Measured properties

compound & method & core-level binding energy [eV] \\
\hline
As20Sb20S60 (amorphous, film, 3d, as-prepared, C 1s at 284.6 eV, for As) & experiment & 43.01 \\
Zn0.9Co0.1O (film, Co 2p3/2, nominal composition, sputtered at 30 W, C 1s at 285 eV, for Co) & experiment & 781.62 \\
K (3p3/2, relative to Fermi level, for K) & experiment & 18.3 \\
Mg3Au (1s, for Mg) & experiment & 1302.7 \\